Laboratory data

FeAsS (at 600 nm, arsenopyrite, mean over grains, unpolarised, in air) by measurement -> reflectance 52 %